Laboratory data

In the laboratory, La5Si3 shows a Seebeck coefficient of -6 μV/K.